Values from experiment

| composition | refractive index, measured |
|---|---|
| GaAs (at 600 nm, 300 K) | 3.94 |
| NaCl (Fm-3m, at 546.1 nm, rock salt, 291 K) | 1.5475 |
| Ca3Al2(SiO4)3 (Ia-3d, at 589 nm, garnet (grossular)) | 1.74 |
| AlPO4(H2O)2 (at 589 nm, variscite, greatest principal value, 298 K) | 1.59 |
| ZrO2 | 2.19 |
| NaAlSi3O8 (at 589 nm, albite, natural, 98 mol% albite, least principal value) | 1.529 |
| CuSO4(H2O)5 (at 589 nm, chalcanthite, mean index) | 1.53 |
| Na4B10O17(H2O)7 (at 589 nm, ezcurrite, triclinic) | 1.507 |
| Al2OH(PO4)SO4(H2O)9 (at 589 nm, greatest principal value) | 1.499 |
| AlPO4 (at 2000 nm, rhombohedral, along c, 298 K) | 1.5116 |
| Si (at 800 nm) | 3.5 |
| Na2Ca3Si6O16 (at 589 nm, devitrite, least principal value) | 1.564 |
| KH2PO4 (at 546 nm, in the basal plane) | 1.5115 |
| KAlSi3O8 (at 589 nm, orthoclase, single value listed for anisotropic crystal) | 1.52 |
| CsI (at 560 nm, Tl-doped scintillator) | 1.79 |
| MnFe2(PO4)2(OH)2(H2O)8 (P21/c, at 589 nm, pseudolaueite, middle principal value) | 1.65 |